Laboratory data

PbSe (Fm-3m, halite) | lab-measured | temperature slope of the gap 0.4 meV/K
InP (gap at the Γ point) | lab-measured | temperature slope of the gap -0.29 meV/K
SnO2 (tetragonal) | lab-measured | temperature slope of the gap -0.2 meV/K
Pb0.95Sn0.05Se0.80Te0.20 (film, absorption edge shift, above 100 K, FTIR absorption edge, 100 to 300 K) | lab-measured | temperature slope of the gap 0.46 meV/K
ZnS (β, 300 K) | lab-measured | temperature slope of the gap -0.53 meV/K
As2Te3 (P21/c) | lab-measured | temperature slope of the gap -0.3 meV/K
GaSb (F-43m, (000) minimum) | lab-measured | temperature slope of the gap -0.35 meV/K
Si (approximate value) | lab-measured | temperature slope of the gap -0.3 meV/K
Ba3(B3O6)2 (β, indirect, optical absorption edge, 288 to 363 K) | lab-measured | temperature slope of the gap -0.65 meV/K
Sb5O7I (P21/c, 2MC, ferroelastic phase, below 481 K, optical absorption edge) | lab-measured | temperature slope of the gap -1.5 meV/K
Se (amorphous, film, from absorption edge shift of 0.27 nm/K, optical absorption edge shift) | lab-measured | temperature slope of the gap -0.97 meV/K
SrTiO3 (perovskite, nominally undoped, linear coefficient) | lab-measured | temperature slope of the gap -0.5 meV/K
ZnS (F-43m, zinc blende) | lab-measured | temperature slope of the gap -0.46 meV/K
ZnS (F-43m, zincblende) | lab-measured | temperature slope of the gap -0.5 meV/K
Si (Fd-3m, diamond, 300 K) | lab-measured | temperature slope of the gap -0.27 meV/K
CdSnP2 (I-42d) | lab-measured | temperature slope of the gap -0.28 meV/K
Ge (optical gap) | lab-measured | temperature slope of the gap -0.44 meV/K
CdTe (linear coefficient) | lab-measured | temperature slope of the gap -0.41 meV/K
InSb (direct) | lab-measured | temperature slope of the gap -0.28 meV/K